CaSO4(H2O)0.5 (bassanite, α) | measured | formation enthalpy -376.85 kcal/mol
BeO (P63mc, wurtzite) | measured | formation enthalpy -135 kcal/mol
MgSO4(H2O) (298 K) | measured | formation enthalpy -382.9 kcal/mol
TiB2.022 (298 K) | measured | formation enthalpy -77.4 kcal/mol
RbCl (298 K) | measured | formation enthalpy -105.9 kcal/mol
PbCl2 | measured | formation enthalpy -85.39 kcal/mol
NaCN (III) | measured | formation enthalpy -21.46 kcal/mol
BaTe (298 K) | measured | formation enthalpy -64.4 kcal/mol
TiC | measured | formation enthalpy -45.5 kcal/mol
NaBr (Fm-3m, rock salt) | measured | formation enthalpy -87 kcal/mol
PbBr2 (298 K) | measured | formation enthalpy -66 kcal/mol
RbCl (298 K) | measured | formation enthalpy -104.8 kcal/mol
UO2.67 (298 K) | measured | formation enthalpy -284.5 kcal/mol
CsI (Pm-3m, CsCl structure, 298 K) | measured | formation enthalpy -83.9 kcal/mol
KMg3AlSi3O10F2 (298 K) | measured | formation enthalpy -1526.8 kcal/mol
Cr3Si (298 K) | measured | formation enthalpy -33 kcal/mol